Laboratory data

In the laboratory, Si (for Al) shows an activation energy of diffusion of 289.4 kJ/mol. In the laboratory, Pb (for Pd, 480 to 860 K) shows an activation energy of diffusion of 36 kJ/mol. According to lab measurements, Ta (Snoek peak, Ta-0.1% C, for C, 611 K) has an activation energy of diffusion of 161.1 kJ/mol. According to lab measurements, Ni (for H, 220 to 330 K) has an activation energy of diffusion of 37.19 kJ/mol. In the laboratory, Cd (chemical diffusion, dilute solute, for Hg, 429 to 475 K) shows an activation energy of diffusion of 82.1 kJ/mol. In the laboratory, Zr (P63/mmc, hcp, for O) shows an activation energy of diffusion of 184.1 kJ/mol. In the laboratory, Ag0.508Au0.492 (for Au, 1033 to 1243 K) shows an activation energy of diffusion of 184.5 kJ/mol. In the laboratory, Ce (δ, for Au, 999 to 1047 K) shows an activation energy of diffusion of 85.8 kJ/mol. In the laboratory, AgCl (for Zn, 482 to 623 K) shows an activation energy of diffusion of 74.1 kJ/mol. According to lab measurements, Th (α, solid solution range, for N, 1118 to 1763 K) has an activation energy of diffusion of 94.2 kJ/mol. In the laboratory, Pd (Fm-3m, fcc, for H) shows an activation energy of diffusion of 25.1 kJ/mol. In the laboratory, Fe0.971Si0.029 (polycrystal, for Fe, 1240 to 1689 K) shows an activation energy of diffusion of 218.5 kJ/mol.